Task: give the experimental result for Pa (tetragonal (A26)).
Answer: unit cell a = 3.92 Å, c = 3.24 Å

Task: give the experimental result for CuAl2O4 (Fd-3m, partly inverse spinel, inversion parameter 0.20).
Answer: unit cell a = 8.09 Å

Task: give the experimental result for K2.5Mg2.1Ca1.4Na0.3Al10Si26O72(H2O)28 (P63/mmc, mazzite).
Answer: unit cell a = 18.39 Å, c = 7.65 Å

Task: give the experimental result for PuSi1.5 (P6/mmm, AlB2 type).
Answer: unit cell a = 3.88 Å, c = 4.08 Å

Q: What unit cell has been measured for ScVSe2O8 (β, P21/c setting)?
A: a = 6.59 Å, b = 15.91 Å, c = 6.64 Å.

Task: give the experimental result for (La0.937Sr0.063)2CuO4 (I4/mmm, K2NiF4 type, tetragonal).
Answer: unit cell a = 3.78 Å, c = 13.22 Å

Task: give the experimental result for SmTe (Fm-3m, NaCl type).
Answer: unit cell a = 6.6 Å

Task: give the experimental result for PuF3 (LaF3 type).
Answer: unit cell a = 7.09 Å, c = 7.24 Å

Q: What unit cell has been measured for ZrO2 (monoclinic, 298 K)?
A: b = 5.21 Å.

Task: give the experimental result for CePd2Si2 (I4/mmm, ThCr2Si2 type).
Answer: unit cell a = 4.24 Å, c = 9.88 Å

Task: give the experimental result for Cs6Ge2Se6 (monoclinic).
Answer: unit cell a = 16.28 Å, b = 13.53 Å, c = 9.62 Å

Task: give the experimental result for Ni1.32Mo6Se8 (R-3, rhombohedral, hexagonal axes).
Answer: unit cell a = 9.66 Å, c = 11.3 Å

Task: give the experimental result for Ba2InSbTe5 (orthorhombic, 153 K).
Answer: unit cell a = 13.78 Å, b = 4.57 Å, c = 20.18 Å

Q: What unit cell has been measured for Mn3O4 (tetragonal spinel, pseudocubic spinel cell, 298 K)?
A: a = 8.16 Å.

Q: What unit cell has been measured for Al2MgC2 (P-3m1)?
A: a = 3.37 Å.

Q: What unit cell has been measured for Ca3Er2Sn3S12 (hexagonal)?
A: a = 11.45 Å, c = 3.88 Å.